Reported measurements

When ZnGeP2 is measured, the band gap is 1.9 eV.

Researchers measured Sr2ZnGe2OS6 (tetragonal) and found that its band gap is 3.73 eV.

When Na3Sb (film, hexagonal, photoconductivity) is measured, the band gap is 1.1 eV.

Researchers measured BaTiO3 (n-type electrode) and found that its band gap is 3.3 eV.

When CsGe0.5Sn0.5I3 (approximate value) is measured, the band gap is 1.5 eV.

Researchers measured ZnSnP2 (I-42d, chalcopyrite, at Gamma, 298 K) and found that its band gap is 1.66 eV.

Researchers measured Si0.15Ge0.85 (Fd-3m, diamond, approximate value) and found that its band gap is 0.92 eV.

Researchers measured CaO (Fm-3m, NaCl type) and found that its band gap is 7.0 eV.